Eg(LaNb3O9) = 3.22 eV. Nb4AlC3 is a metal (Eg = 0 eV).